Experimental results

composition, source, activation energy of ionic conduction [kJ/mol]
Li6PS5Cl (for Li), experimental, 32
"TlAl11O17 (β-alumina, approximate value, for Tl, in the basal plane)", experimental, 35
NaCl (extrinsic), experimental, 82
"KCl (extrinsic, for K, 523 to 723 K)", experimental, 96
"Na3.9Sm0.6P0.3Si2.7O9 (ceramic, Na5YSi4O12 type (N5), grain contribution, glass-ceramic crystallized at 900 C, nominal composition, for Na, 298 to 623 K)", experimental, 17.9
Li2B12H12 (for Li), experimental, 44
"NaAl11O17 (β-alumina, for Na)", experimental, 14
"Li3.70Ge0.85W0.15O4 (polycrystal, for Li)", experimental, 40
"NaCl (intrinsic, for Na)", experimental, 169
"Na3.9Sm0.6P0.3Si2.7O9 (ceramic, N5-type (Na5YSi4O12 type), grain conductivity in glass-ceramic, for Na)", experimental, 20.9
"LiAl11O17 (beta alumina, high-temperature region, from sigma*T Arrhenius fit, for Li, 453 to 1073 K)", experimental, 35.8
"AgI (α (AgI-I, B23), approximate value, for Ag, 420 to 828 K)", experimental, 5
"Li3PS4 (amorphous, film, pulsed laser deposited from Li2S-excess target, for Li)", experimental, 45
"Li1.3Al0.3Ti1.7(PO4)3 (ceramic, NASICON type, bulk (grain) component, for Li)", experimental, 28
"Li1.04(OH1.96)Br (on heating, for Li)", experimental, 63
"(ZrO2)0.85(Nd2O3)0.15 (fluorite, for O)", experimental, 104